- Bi2ScNbO7 (Fd-3m, cubic pyrochlore, nominal composition): unit cell (measured) a = 10.66 Å
- LuSBr (powder, FeOCl type): unit cell (measured) a = 5.27 Å, b = 3.96 Å, c = 8.09 Å
- Na2Mg3Al2Si8O22(OH)2 (glaucophane II, tremolite type): unit cell (measured) b = 17.7 Å, c = 5.28 Å
- PbNa2P2O7 (triclinic): unit cell (measured) a = 6.88 Å, b = 9.36 Å, c = 5.48 Å
- Cd0.5Y3GeS7 (hexagonal): unit cell (measured) a = 9.82 Å, c = 5.74 Å
- LuI3 (R-3, BiI3 type): unit cell (measured) a = 7.39 Å, c = 20.71 Å
- MgNi1.6Ge0.4 (Laves λ2): unit cell (measured) a = 6.91 Å
- Ag2Pb2Pd9S4 (panskyite, tetragonal, natural mineral): unit cell (measured) a = 7.98 Å, c = 9.14 Å
- Li5GeP3 (CaF2 type): unit cell (measured) a = 5.89 Å
- PbSiO3 (alamosite): unit cell (measured) a = 11.28 Å, b = 7.03 Å, c = 13.06 Å
- Sn4SI6 (monoclinic): unit cell (measured) a = 14.13 Å, b = 4.42 Å, c = 25.15 Å
- ZrC0.682 (ceramic): unit cell (measured) a = 4.7 Å
- InN (P63mc, wurtzite, 298 K): unit cell (measured) a = 3.54 Å
- (Fe0.05Ni0.95)21Sn2B6 (Fm-3m, polycrystal, τ phase, cubic, nominal composition, annealed at 810 °C for 50 h, minor Ni3Sn2 present): unit cell (measured) a = 10.61 Å
- NdB66 (cubic): unit cell (measured) a = 23.42 Å
- AuCu3 (cubic): unit cell (measured) a = 3.75 Å
- Ga (orthorhombic): unit cell (measured) a = 4.52 Å, b = 4.51 Å, c = 7.64 Å
- VTe (P63/mmc, NiAs type (B8)): unit cell (measured) c = 6.12 Å
- MgHAsO4(H2O)7 (roesslerite): unit cell (measured) a = 11.61 Å, b = 25.92 Å, c = 6.73 Å
- CsGaBP2O8(OH) (monoclinic): unit cell (measured) a = 9.26 Å, b = 8.65 Å, c = 9.62 Å
- Ag9NaP8O24(NO3)2(H2O)4: unit cell (measured) a = 17.25 Å, b = 7.54 Å, c = 23.46 Å
- Mg24Y5 (I-43m, cubic, phase in as-cast multiphase Mg-Ca-Mn-Zr-Y alloy): unit cell (measured) a = 11.25 Å
- La0.25Ce0.52Nd0.17Pr0.06Ni5 (P6/mmm, powder, CaCu5 type, mechanically alloyed, annealed 600 °C in Ar): unit cell (measured) a = 4.91 Å, c = 3.98 Å
- Mn15Si26 (approximate, common to the higher manganese silicides): unit cell (measured) a = 5.53 Å